Measured properties

## Fe (α, to ε-hcp, under shock compression)
Measured results
transition pressure: 13 GPa

## KNO3 (II, to phase III, 393 K)
Measured results
transition pressure: 0.05 GPa

## RbI (Fm-3m, B1 (NaCl-type), to B2 (CsCl-type))
Measured results
transition pressure: 0.4 GPa

## Li2IrO3 (β, to monoclinic C2/m, approximate)
Measured results
transition pressure: 4 GPa

## CsNO3 (I-II transition, 454.5 K)
Measured results
transition pressure: 0.2942 GPa

## CuAlO2 (R-3m, delafossite, to unidentified high-pressure phase)
Measured results
transition pressure: 34 GPa

## Cd0.2Hg0.8Te (F-43m, sphalerite (B3), to B9 (HgS type), 298 K)
Measured results
transition pressure: 2.2 GPa

## Sb2O3 (Pccn, β, first-order transition, methanol-ethanol medium)
Measured results
transition pressure: 13.5 GPa